composition & method & optical gap [eV] \\
\hline
SiC (P63mc, 4H, PVT-grown, N-containing; direct-type Tauc exponent, transmittance, 298 K) & experiment & 3.29 \\